Reported measurements

Experiments find that AgCl (infrared window material) has a refractive index of 2.

Experiments find that ZnS (film, at 2000 nm) has a refractive index of 2.2.

Experiment gives Si (Fd-3m, diamond structure, infrared) a refractive index of 3.4.

Experiments find that KCl (at 589 nm) has a refractive index of 1.5.

Experiment gives AgGaS2 (at 1064 nm, in the basal plane) a refractive index of 2.5.

Experiments find that CsBr (mid-IR optics) has a refractive index of 1.7.

Experiment gives ZrO2 (film, visible) a refractive index of 2.2.

Experiments find that MgO (polycrystal, near infrared transmission peak) has a refractive index of 1.7.

Experiments find that WSe2 (at 589 nm, only one index listed) has a refractive index of 4.5.

Experiment gives Mg4(OH)2(CO3)3(H2O)3 (at 589 nm, hydromagnesite, least principal value) a refractive index of 1.5.

Experiment gives Li(N2H5)BeF4 (at 468 nm, along c, 298 K) a refractive index of 1.4.

Experiments find that CaCuSi4O10 (at 589 nm, cuprorivaite) has a refractive index of 1.6.